Some typical values of the band-gap energy are 0 eV for Ca3Ir4Sn13 and 2.43 eV for K2Ag2Sn2S6.